Reported measurements

As measured, HoNiIn (P-62m, Fe2P type) is found to have a unit cell of a = 7.485 Å, c = 3.749 Å. H2O (ice IX, metastable at atmospheric pressure, 110 K) was studied experimentally, and its unit cell equals a = 6.73 Å, c = 6.83 Å. (NO)ClO4 (BaSO4 type) was studied experimentally, and its unit cell equals a = 9 Å, b = 5.68 Å, c = 7.23 Å. As measured, La3B2N4 (orthorhombic) is found to have a unit cell of a = 3.629 Å. Ca5Si6O16(OH)2(H2O)7 (14 Å tobermorite, plombièrite-4O (MDO1)) was studied experimentally, and its unit cell equals a = 11.2 Å, b = 7.3 Å, c = 56 Å. Hf2SC (P63/mmc) was studied experimentally, and its unit cell equals a = 3.36 Å, c = 11.99 Å. As measured, CsPbI3 (orthorhombic perovskite) is found to have a unit cell of c = 12.48 Å. As measured, Nb4Ni2N (Fd-3m, eta (filled Ti2Ni type)) is found to have a unit cell of a = 11.61 Å. SnI4(S8)2 (orthorhombic) was studied experimentally, and its unit cell equals c = 11.397 Å. As measured, EuFCl (P4/nmm, PbFCl type) is found to have a unit cell of a = 4.127 Å. KNbO3 (perovskite, indexed as cubic, 298 K) was studied experimentally, and its unit cell equals a = 4.015 Å. As measured, BaCO3 (orthorhombic γ, 298 K) is found to have a unit cell of a = 5.314 Å, b = 8.904 Å, c = 6.43 Å.